Researchers measured Zn (for Ag, in the basal plane, 544 to 686 K) and found that its diffusion prefactor D0 is 0.45 cm²/s.
Researchers measured AlLi (polycrystal, β, for Li, 100 to 400 K) and found that its diffusion prefactor D0 is 2.63e-06 cm²/s.
Researchers measured In0.44Pd0.56 (polycrystal, for Pd, 1039 to 1473 K) and found that its diffusion prefactor D0 is 0.2 cm²/s.
When Ag (fcc, monovacancy term of two-exponential fit, for Ag) is measured, the diffusion prefactor D0 is 0.04 cm²/s.
When Nb (bcc, tritium, small concentration, for T) is measured, the diffusion prefactor D0 is 0.00045 cm²/s.
When Ge (for Zn, 873 to 1173 K) is measured, the diffusion prefactor D0 is 5 cm²/s.
When Cd (for Cd, 383 to 556 K) is measured, the diffusion prefactor D0 is 0.14 cm²/s.
When Bi2Te3 (C33, for Ag, along c, 573 to 773 K) is measured, the diffusion prefactor D0 is 0.23 cm²/s.